Reported measurements

composition & method & size of the valence band offset [meV] \\
\hline
Ga0.5Al0.5As (deduced from two-dimensional hole gas at modulation-doped heterojunction, with GaAs) & experiment & 210 \\
InSb (unstrained, derived from Sb-rich InSb/InAsSb on InSb, with InAs) & experiment & 410 \\
Si0.79Ge0.2C0.01 (film, epitaxial layer on Si, with Si) & experiment & 125 \\